Values from experiment

## SrI2 (for Sr-I)
Experimental results
bond length: 3.42 Å

## Na2ZrSi2O7 (P-1, triclinic, shortest of eight distances, for Si-O)
Experimental results
bond length: 1.58 Å

## TiC (shortest metal-metal distance, not Ti-C, for Ti-Ti)
Experimental results
bond length: 3.05 Å

## NaAlSi3O8 (low albite, mean over T1O tetrahedron, Ramona, for Al-O)
Experimental results
bond length: 1.746 Å

## KMnF4 (short axial bond, second Mn site, for Mn-F, 19.1 K)
Experimental results
bond length: 1.806 Å

## MgH2 (rutile type, the other two bonds of the octahedron, for Mg-H)
Experimental results
bond length: 1.935 Å

## TeO2 (P41212, paratellurite, shorter of two distances, for Te-O)
Experimental results
bond length: 1.919 Å

## Gd0.18Co0.82 (amorphous, film, very thick film, for Co-Co)
Experimental results
bond length: 2.5 Å